formula	defect level below the conduction band (measured) [eV]
CaF2 (2+ ground state, optical photoionization threshold, for Dy, 298 K)	1.76